Laboratory data

Cs3C60 (A15) | lab-measured | magnetic order antiferromagnetic
U0.3Y0.7Sb | lab-measured | magnetic order ferromagnetic
NdBa2Cu3O6.3 (Nd moments, non-superconducting sample) | lab-measured | magnetic order antiferromagnetic
MnSO4 | lab-measured | magnetic order antiferromagnetic
TiOF (P42/mnm, rutile) | lab-measured | magnetic order antiferromagnetic
GdNi3 | lab-measured | magnetic order ferrimagnetic
Co (ε) | lab-measured | magnetic order ferromagnetic
BaFe2As2 (Fmmm, orthorhombic, spin-density wave) | lab-measured | magnetic order antiferromagnetic
CuWO4 | lab-measured | magnetic order antiferromagnetic
FeRh (film, becomes ferromagnetic on heating, 298 K) | lab-measured | magnetic order antiferromagnetic
Ba0.3Nd0.7CoO3 (at low temperature; single-domain clusters in paramagnetic matrix, short-range order) | lab-measured | magnetic order ferromagnetic
Sr0.8Ca0.2CoO3 | lab-measured | magnetic order ferromagnetic
CoSO4 (β, four-sublattice canted) | lab-measured | magnetic order antiferromagnetic
ErCu3Fe4O12 (perovskite) | lab-measured | magnetic order ferrimagnetic
CaMnO3 (below 35 kOe, possibly canted) | lab-measured | magnetic order antiferromagnetic
CsNiF3 (3D order below 2.65 K, ferromagnetic intra-chain exchange) | lab-measured | magnetic order antiferromagnetic